Measured properties

composition	unit cell (measured)
NH4Br (cF8)	a = 6.9 Å
NaFePO4 (triphylite)	a = 10.41 Å, b = 6.22 Å, c = 4.95 Å
Zr (Im-3m, β (bcc), 1135 K)	a = 3.62 Å
Sr2Co2O5 (brownmillerite, long axis along a)	a = 15.74 Å, b = 5.57 Å, c = 5.47 Å